Laboratory data

Measurements on KH2PO4 (third-harmonic (tripler) cut plane, 298 K) yield a nanoindentation hardness of 1.3 GPa.

By experiment, one obtains for BN (polycrystal, cubic, bulk, 100 nm indent depth) a nanoindentation hardness of 53 GPa.

Measurements on Al (polycrystal, 120 mN load) yield a nanoindentation hardness of 0.66 GPa.

By experiment, one obtains for ZnO (along a) a nanoindentation hardness of 2 GPa.

Measurements on Si3N4 (amorphous, film, LPCVD, 0.8 um film on Si, 298 K) yield a nanoindentation hardness of 26.9 GPa.

Measurements on Bi0.85Gd0.15FeO3 (film, polycrystalline film, averaged over 60-90 nm depth, orthorhombic phase present) yield a nanoindentation hardness of 8 GPa.

By experiment, one obtains for Ti2AlC (film, cold-sprayed coating, 0.01 N load) a nanoindentation hardness of 7.89 GPa.

Measurements on Ni0.87Al0.13 (Fm-3m, γ (fcc), approximate composition, solid solution, furnace-cooled diffusion couple) yield a nanoindentation hardness of 4.5 GPa.

By experiment, one obtains for AlN (P63mc, film, wurtzite, sputtered, coarse cauliflower-like film, minor cubic AlN, lower deposition temperature) a nanoindentation hardness of 6 GPa.

Measurements on C (amorphous, film, diamondlike amorphous carbon, typical value, as-deposited undoped film, mixed sp3/sp2 bonding, under compressive stress, 298 K) yield a nanoindentation hardness of 45 GPa.

Measurements on Mo (film, homogeneous film of the individual layer material) yield a nanoindentation hardness of 2.7 GPa.

Measurements on TiO2 (P42/mnm, (001) face, rutile, 0.05 wt% Nb-doped, contact depth 20-100 nm) yield a nanoindentation hardness of 14 GPa.

Measurements on TiN (Fm-3m, film, NaCl type, vacuum-arc coating, 0.5 kV pulsed bias, compressively stressed) yield a nanoindentation hardness of 36.2 GPa.

Measurements on SiO2 (amorphous, fused silica) yield a nanoindentation hardness of 9.5 GPa.

By experiment, one obtains for BN (film, cubic, 550 nm film, 100 nm indent depth) a nanoindentation hardness of 69 GPa.

By experiment, one obtains for Bi2Te2.7Se0.3 (polycrystal, ball milled and hot pressed) a nanoindentation hardness of 1.2 GPa.

Measurements on Cu9Al4 (polycrystal, γ, 500 mN load) yield a nanoindentation hardness of 7.38 GPa.

By experiment, one obtains for Hg0.81Cd0.19Se (film, (211) face) a nanoindentation hardness of 0.67 GPa.

Measurements on C (film, diamond, polycrystalline HFACVD film on Si, lower of two distinct values, few valid indents, indenter blunting) yield a nanoindentation hardness of 52.5 GPa.

By experiment, one obtains for TaON (film, magnetron sputtered coating on stainless steel) a nanoindentation hardness of 13.3 GPa.

By experiment, one obtains for Al2O3 (at 2 mN load, 298 K) a nanoindentation hardness of 24.8 GPa.

By experiment, one obtains for Au (film, polycrystalline, on Si substrate, 298 K) a nanoindentation hardness of 1 GPa.

By experiment, one obtains for Cu (50 mN load) a nanoindentation hardness of 0.66 GPa.

By experiment, one obtains for Hf0.25Zr0.75NiSn0.99Sb0.01 (polycrystal, half-Heusler, ball-milled and hot-pressed) a nanoindentation hardness of 9.1 GPa.

Measurements on CrN (film, approximate average, 6.2 um sputtered polycrystalline film on Si(001), moderate residual compressive stress, 298 K) yield a nanoindentation hardness of 17 GPa.

By experiment, one obtains for Si ((100) face, undoped, 20 nm indentation depth, 298 K) a nanoindentation hardness of 12 GPa.

Measurements on Ni3Sn4 (monoclinic) yield a nanoindentation hardness of 6.31 GPa.

By experiment, one obtains for Cr0.57Al0.43N (Fm-3m, film, B1 NaCl type, sputtered 600 nm film on Si(100), nanocrystalline) a nanoindentation hardness of 22.8 GPa.

By experiment, one obtains for C (amorphous, film, diamond-like carbon, pulsed-laser deposited, high laser fluence) a nanoindentation hardness of 88 GPa.

Measurements on TiN (Fm-3m, film, NaCl type, vacuum-arc coating, 1.0 kV pulsed bias, compressively stressed) yield a nanoindentation hardness of 32 GPa.

Measurements on Hg0.69Cd0.31Se (film, (211) face) yield a nanoindentation hardness of 0.93 GPa.

By experiment, one obtains for TiN (film, 5.0 um ion-beam-assisted film on high-speed steel, 20 g load) a nanoindentation hardness of 34 GPa.